Measured properties

By experiment, one obtains for MnS (cubic, 298 K) a formation enthalpy of -214.2 kJ/mol. By experiment, one obtains for BeO (hexagonal, 298 K) a formation enthalpy of -609.4 kJ/mol. By experiment, one obtains for Eu2O3 (monoclinic, 298 K) a formation enthalpy of -1648.5 kJ/mol. Measurements on Na2SiO3(H2O)5 (298 K) yield a formation enthalpy of -3021 kJ/mol. Measurements on W2C (β) yield a formation enthalpy of -26 kJ/mol. Measurements on Pd(OH)2 (amorphous) yield a formation enthalpy of -386 kJ/mol. Measurements on Hg3(AsO4)2 (298 K) yield a formation enthalpy of -1271 kJ/mol. By experiment, one obtains for Ag6.72Pb0.16Ge0.84S5.20 (saturated solid solution based on the compound, extrapolated from 240-290 C, 298 K) a formation enthalpy of -273.5 kJ/mol. Measurements on UO3 (powder, δ, 298.15 K) yield a formation enthalpy of -1213.7 kJ/mol. By experiment, one obtains for MgSiO3 (perovskite, 298 K) a formation enthalpy of -1450 kJ/mol. Measurements on TeBr4 (298 K) yield a formation enthalpy of -195.1 kJ/mol. By experiment, one obtains for HBO2 (298 K) a formation enthalpy of -804.6 kJ/mol. By experiment, one obtains for Fe2N (298 K) a formation enthalpy of -3.762 kJ/mol. By experiment, one obtains for CdSeO3 (β, γ, approximate, derived from dissolution enthalpy, 298 K) a formation enthalpy of -586.7 kJ/mol. Measurements on WBr3O yield a formation enthalpy of -527 kJ/mol. Measurements on AgBr (298 K) yield a formation enthalpy of -100.37 kJ/mol.